Measured properties

By experiment, one obtains for SnSe2 (298 K) a formation enthalpy of -125 kJ/mol. Measurements on UO2 (Fm-3m, uraninite, 298.15 K) yield a formation enthalpy of -1085 kJ/mol. Measurements on MgCl2 (standard enthalpy, from Born-Haber cycle data) yield a formation enthalpy of -642 kJ/mol. Measurements on Co3O4 (Fd-3m, spinel) yield a formation enthalpy of -900 kJ/mol. Measurements on PbCrO4 (P21/c, crocoite, 298 K) yield a formation enthalpy of -910.5 kJ/mol. Measurements on FePO4(H2O)2 (strengite, orthorhombic, 298 K) yield a formation enthalpy of -1889 kJ/mol. Measurements on Co3O4 (cubic, 298 K) yield a formation enthalpy of -878.6 kJ/mol. By experiment, one obtains for S (monoclinic, 298 K) a formation enthalpy of 0.25 kJ/mol. Measurements on CdSe yield a formation enthalpy of -145.62 kJ/mol. Measurements on BeCl2 (298 K) yield a formation enthalpy of -470 kJ/mol. Measurements on MgSeO3 (298 K) yield a formation enthalpy of -899.75 kJ/mol. By experiment, one obtains for ZnO (298.15 K) a formation enthalpy of -346.28 kJ/mol. By experiment, one obtains for NaSbF6 (298 K) a formation enthalpy of -2060 kJ/mol. By experiment, one obtains for B2O3 (298 K) a formation enthalpy of -1260 kJ/mol. Measurements on CdAs2 (298.15 K) yield a formation enthalpy of -17.6 kJ/mol. Measurements on Y(OH)3 (hexagonal) yield a formation enthalpy of -1431 kJ/mol.